FeSbS (at 1000 nm, gudmundite, mean over grains, unpolarised light, in air) by measurement -> reflectance 48 %
SiO (amorphous, at 2000 nm) by measurement -> reflectance 8.7 %
Ge (Fd-3m, at 619.9 nm, diamond) by measurement -> reflectance 50 %
PdCuBiS3 (Pnma, at 650 nm, malyshevite, R1 polarisation) by measurement -> reflectance 37 %